Laboratory data

In the laboratory, ZnTe (3d, for Zn) shows a core-level binding energy of 10 eV. In the laboratory, Co (L2 (2p1/2), relative to Fermi level, for Co) shows a core-level binding energy of 792 eV. In the laboratory, RbBr (3s1/2, for Br) shows a core-level binding energy of 255.9 eV. In the laboratory, YBa2Cu3O6.05 (tetragonal, 2s, relative to Fermi level, for O) shows a core-level binding energy of 21 eV. In the laboratory, Te (3d5/2, for Te) shows a core-level binding energy of 573.1 eV. According to lab measurements, Fe3O4 (magnetite, Fe 2p3/2, for Fe) has a core-level binding energy of 710.8 eV. In the laboratory, Na4Al3Si3O12Cl (sodalite, 2p, Si/Al 1.05, for Al) shows a core-level binding energy of 73.6 eV. According to lab measurements, (NH4)3VS4 (2p3/2, for V) has a core-level binding energy of 514.1 eV. According to lab measurements, Co(NO3)2(H2O)6 (Co 2p3/2, for Co) has a core-level binding energy of 781.6 eV. According to lab measurements, Pr6O11 (Pr 3d main peak, before sputtering, C 1s at 284.6 eV, for Pr) has a core-level binding energy of 933.8 eV. According to lab measurements, Cu0.6Pd0.4 (3p, 1/2 and 3/2 unresolved, for Cu) has a core-level binding energy of 74.2 eV. In the laboratory, CdTe ((-1-1-1) face, 4d, relative to valence band maximum, for Cd) shows a core-level binding energy of 10.24 eV.